Laboratory data

In the laboratory, BiB3O6 (α, along b) shows a static permittivity of 8.4.

In the laboratory, TiO2 (rutile, at 100 MHz, along c, 298 K) shows a static permittivity of 170.